Na2Ga2GeS6
Gap: 3.29 eV

Ca2SnS4
Gap: 2.32 eV